compound, source, activation energy of diffusion [kJ/mol]
Cu (for Cd), lab-measured, 189
"Cu0.508Ni0.282Zn0.21 (polycrystal, for Zn)", lab-measured, 208.9